Laboratory data

According to lab measurements, GeO2 (amorphous, fused germania) has a Young's modulus of 43.1 GPa.
According to lab measurements, Si (literature value, 803 K) has a Young's modulus of 122 GPa.
According to lab measurements, Mg2Al4Si5O18 (ceramic, cordierite, hot-pressed whisker-free matrix) has a Young's modulus of 140 GPa.
In the laboratory, Dy (polycrystal) shows a Young's modulus of 64.4 GPa.
In the laboratory, Ag shows a Young's modulus of 78.9 GPa.
In the laboratory, Al2O3 (R-3c, ceramic, α, 99.9% alumina, 293 K) shows a Young's modulus of 386 GPa.
In the laboratory, Mn (298 K) shows a Young's modulus of 201.6 GPa.
In the laboratory, Si3N4 (ceramic, approximate) shows a Young's modulus of 300 GPa.
According to lab measurements, La (low reliability) has a Young's modulus of 38.4 GPa.
According to lab measurements, Fe (polycrystal, bcc, approximate, isotropic average) has a Young's modulus of 210 GPa.
In the laboratory, Ni51.8Ti48.2 (film, austenite) shows a Young's modulus of 95 GPa.
According to lab measurements, Tl (hexagonal) has a Young's modulus of 8 GPa.
In the laboratory, Si (polycrystal, polysilicon) shows a Young's modulus of 130 GPa.
In the laboratory, Ca3SiO5 shows a Young's modulus of 135 GPa.
According to lab measurements, Cr3C2 has a Young's modulus of 373 GPa.
According to lab measurements, Mg (along 53.3 deg from c) has a Young's modulus of 42.855 GPa.
In the laboratory, Si3N4 (ceramic, gas pressure sintered with alumina and yttria additions, glassy grain boundary phase, 298 K) shows a Young's modulus of 320 GPa.
In the laboratory, Si3N4 (polycrystal) shows a Young's modulus of 357 GPa.
According to lab measurements, SiC (ceramic, sintered, density 3.15 g/cm3) has a Young's modulus of 450 GPa.
According to lab measurements, Co (α, 298 K) has a Young's modulus of 210 GPa.
In the laboratory, Al2O3 (ceramic, 99.5% alumina) shows a Young's modulus of 366 GPa.
According to lab measurements, Mo (Hill average from single-crystal stiffnesses, 300 K) has a Young's modulus of 319.8 GPa.
In the laboratory, Pd (cubic, 298 K) shows a Young's modulus of 128.23 GPa.
According to lab measurements, Cu0.951Zn0.049 (5 wt% Zn) has a Young's modulus of 125 GPa.